Values from experiment

When Tm is measured, the melting point is 1525 °C.
Researchers measured LiCl and found that its melting point is 614 °C.
Researchers measured CaBr2 (slight decomposition) and found that its melting point is 730 °C.
When PbI2 (approximate value) is measured, the melting point is 402 °C.
When CaSe is measured, the melting point is 1400 °C.
Researchers measured TaI4 and found that its melting point is 398 °C.
When VC is measured, the melting point is 2700 °C.
When BaCO3Na2CO3 is measured, the melting point is 790 °C.
When S is measured, the melting point is 118 °C.
Researchers measured NaIn (incongruent (peritectic)) and found that its melting point is 345 °C.
When Cu2HgSiS4 (incongruent) is measured, the melting point is 859 °C.
Researchers measured CaC2 (CaC2 type) and found that its melting point is 2300 °C.
When TiO2 (P42/mnm, rutile) is measured, the melting point is 1920 °C.
Researchers measured CdSe and found that its melting point is 1240 °C.
When SnI4(S8)2 (Fdd2, orthorhombic) is measured, the melting point is 101 °C.
Researchers measured P (yellow (white) phosphorus) and found that its melting point is 44.1 °C.
Researchers measured N3P3Cl3Br3 and found that its melting point is 143 °C.
When Cu2FeSnS4 (congruent) is measured, the melting point is 864 °C.
Researchers measured Na2S2O7 and found that its melting point is 403 °C.
Researchers measured Mo3Al and found that its melting point is 2150 °C.
When Tl is measured, the melting point is 301 °C.
Researchers measured Sm (Im-3m, bcc) and found that its melting point is 1074 °C.
When ZrC (approximate) is measured, the melting point is 3440 °C.
Researchers measured NaF and found that its melting point is 998 °C.
When ZrSi2 (Cmcm, C49, approximate) is measured, the melting point is 1600 °C.
Researchers measured AsI3 and found that its melting point is 141.8 °C.
When (NH4)2O (solid) is measured, the melting point is -78 °C.
Researchers measured Al and found that its melting point is 654 °C.
When CsPbBi3Se6 (α, orthorhombic, congruent) is measured, the melting point is 711 °C.
When MgAl2O4 (Fd-3m, spinel) is measured, the melting point is 2160 °C.
When Ra is measured, the melting point is 699.8 °C.
When Ni (fcc) is measured, the melting point is 1450 °C.